{"formula": "(Hg0.6Tl0.4)2Ba2Ca2Cu3O10 (I4/mmm)", "source": "measured", "unit cell": "a = 3.84 Å, c = 35.69 Å"}
{"formula": "Ir3Ga5 (chimney-ladder, tP32)", "source": "measured", "unit cell": "a = 5.823 Å, c = 14.2 Å"}
{"formula": "KMg3(AlSi3O10)(OH)2 (phlogopite 1M)", "source": "measured", "unit cell": "a = 5.314 Å, b = 9.204 Å, c = 10.314 Å"}
{"formula": "C (carbon VI, rhombohedral)", "source": "measured", "unit cell": "a = 9.23 Å, c = 12.24 Å"}
{"formula": "Ca6Al2(SO4)3(OH)12(H2O)26 (P31c, powder, ettringite, synthetic)", "source": "measured", "unit cell": "a = 11.22 Å, c = 21.41 Å"}
{"formula": "Ni2ZrAl (Fm-3m, Cu2MnAl type)", "source": "measured", "unit cell": "a = 6.123 Å"}
{"formula": "EuF2 (Fm-3m, fluorite type (C1))", "source": "measured", "unit cell": "a = 5.808 Å"}
{"formula": "Sr2YRuO6 (orthorhombic ordered perovskite)", "source": "measured", "unit cell": "a = 5.752 Å, b = 5.773 Å, c = 8.158 Å"}